Laboratory data

formula	refractive index (experimental)
KCl (at 394 nm, sylvite, 291 K)	1.5121
InAs (F-43m, at 206.6 nm, zincblende)	1.434
KH2PO4 (wavelength within 546-633 nm, in the basal plane)	1.51
Cr (film, at 1100 nm, typical value for PVD metal)	4.53